Reported measurements

Eu0.65Y2.35Ga1.2Fe3.8O12 (Ia-3d, film, garnet) | experimental | magnetic order ferrimagnetic
TbMo6S8 | experimental | magnetic order antiferromagnetic
CePd2Si2 (zero pressure) | experimental | magnetic order antiferromagnetic
Dy (below Curie temperature; antiferromagnetic between Curie and Néel temperatures) | experimental | magnetic order ferromagnetic
GdIrSi3 | experimental | magnetic order antiferromagnetic
Hg2Ru2O7 (pyrochlore) | experimental | magnetic order antiferromagnetic
La0.7Ba0.2Na0.1MnO3 | experimental | magnetic order ferromagnetic
Cr0.989Os0.011 | experimental | magnetic order antiferromagnetic
Fe2Mo3O8 | experimental | magnetic order antiferromagnetic
TbMn2O5 | experimental | magnetic order antiferromagnetic
SrMnBi2 (I4/mmm, SrZnBi2 type) | experimental | magnetic order antiferromagnetic
Gd4Sb3 (I-43d, anti-Th3P4 type) | experimental | magnetic order ferromagnetic
La1.9808Sr0.0192CuO4 (orthorhombic, coexists with static spin-density-wave order below 30 K) | experimental | magnetic order antiferromagnetic
ErPdSn (Pnma, TiNiSi type) | experimental | magnetic order antiferromagnetic
Tb0.37Y2.63Fe5O12 (garnet) | experimental | magnetic order ferrimagnetic
TbSb (type II) | experimental | magnetic order antiferromagnetic
GdCo2B2 (I4/mmm, polycrystal, body-centred tetragonal) | experimental | magnetic order antiferromagnetic
MnSb2O6 (stable, incommensurate) | experimental | magnetic order antiferromagnetic
Nd0.45Sr0.55MnO3 (A-type) | experimental | magnetic order antiferromagnetic
FeF3 (cubic form) | experimental | magnetic order antiferromagnetic
GdRh2 (cubic Laves) | experimental | magnetic order ferromagnetic
La(Fe0.85Al0.15)13 (amorphous) | experimental | magnetic order ferromagnetic
DyCoO3 (Pnma) | experimental | magnetic order antiferromagnetic
Mn3NiN (noncollinear, Gamma5g structure at low temperature) | experimental | magnetic order antiferromagnetic
GdMnO3 (orthorhombic, A-type) | experimental | magnetic order antiferromagnetic
MnO (NaCl structure, type II) | experimental | magnetic order antiferromagnetic
CePt3Si (tetragonal, non-centrosymmetric) | experimental | magnetic order antiferromagnetic
Ag2NiO2 (collinear commensurate spin-density wave) | experimental | magnetic order antiferromagnetic
Fe3O4 (magnetite (inverse spinel)) | experimental | magnetic order ferrimagnetic
KMn0.8Co0.2F3 | experimental | magnetic order antiferromagnetic
La0.925Sr0.075Cu0.925Mn0.075SO (1111) | experimental | magnetic order ferromagnetic
Ga0.9Mn0.1As (film) | experimental | magnetic order ferromagnetic